Measured properties

DyNiSi3 (for Dy) by measurement -> effective paramagnetic moment 9.54 μB
UO2Br (for U) by measurement -> effective paramagnetic moment 1.76 μB